[measured] EuTe (Fm-3m, NaCl type, 298 K): unit cell = a = 6.6 Å
[measured] Na3OCl (Pm-3m, antiperovskite): unit cell = a = 4.5 Å
[measured] Nd3Ga5O12 (Ia-3d, garnet, bulk): unit cell = a = 12.51 Å
[measured] Li2Te (Fm-3m, CaF2 type): unit cell = a = 6.51 Å
[measured] Cu2GeS3 (cubic, high-temperature modification): unit cell = a = 5.32 Å
[measured] Nb2InC: unit cell = a = 3.17 Å, c = 14.37 Å
[measured] Al (0 K): unit cell = a = 4.03 Å
[measured] Sr(OH)2(H2O)8 (P4/ncc, tetragonal): unit cell = a = 9.02 Å, c = 11.61 Å
[measured] Cu3Au (disordered): unit cell = a = 3.74 Å
[measured] La (hexagonal close-packed): unit cell = a = 3.75 Å
[measured] OsSi1.8 (monoclinic): unit cell = b = 3 Å
[measured] YCo2Al7 (orthorhombic): unit cell = a = 11.95 Å, b = 16.9 Å, c = 4.1 Å
[measured] CaB2Si2O8 (danburite, 298 K): unit cell = a = 8.04 Å, b = 8.77 Å, c = 7.74 Å
[measured] Pd5As2 (common to all polytypes): unit cell = a = 7.31 Å
[measured] Sr (Fm-3m, fcc, 298 K): unit cell = a = 6.09 Å
[measured] Ba6Mn5O16 (orthorhombic): unit cell = a = 5.71 Å, b = 13.19 Å, c = 19.93 Å
[measured] Fe11Ni5Si4 (σ, cubic): unit cell = a = 6.15 Å
[measured] CoSb2O6 (P42/mnm, trirutile): unit cell = a = 4.65 Å, c = 9.28 Å
[measured] PbTe (cubic): unit cell = a = 6.44 Å
[measured] SrCl2: unit cell = a = 6.99 Å
[measured] K2PdF6 (P-3m1, trigonal): unit cell = a = 5.72 Å, c = 4.67 Å
[measured] CsNH2 (CsCl type, high-temperature form, 323 K): unit cell = a = 4.06 Å
[measured] TiN0.71 (Fm-3m, rock-salt (NaCl type), 41.52 at.% N, 298 K): unit cell = a = 4.23 Å
[measured] U(In0.5Sb0.5)Ni4 (F-43m, UNi5 type): unit cell = a = 6.88 Å
[measured] Cu1.3Mo6S8 (rhombohedral Chevrel phase): unit cell = a = 9.48 Å, c = 10.34 Å
[measured] USi (FeB type): unit cell = a = 5.66 Å, b = 7.67 Å, c = 3.91 Å
[measured] YBa2Cu2.95Ni0.05O6.94 (ceramic, as-synthesized, slow cooled in O2): unit cell = a = 3.82 Å, b = 3.88 Å, c = 11.68 Å
[measured] Zn3N2 (Ia-3, D5_3 (bixbyite type)): unit cell = a = 9.76 Å
[measured] TlNiF3 (hexagonal, 298 K): unit cell = a = 5.87 Å, c = 14.37 Å
[measured] PdSSe (PdS2 type): unit cell = a = 5.59 Å, b = 5.71 Å, c = 7.67 Å
[measured] KBF3(CN) (orthorhombic): unit cell = a = 13.35 Å, b = 6.52 Å, c = 10.01 Å
[measured] PrPt0.9Ga3.1 (I4/mmm, BaAl4 type): unit cell = a = 4.3 Å, c = 10.53 Å